Consider CdSe0.4Te0.6, which has a band gap of 1.4 eV. What is the band gap of Li₂HgSnSe₄? It is about 1.93 eV.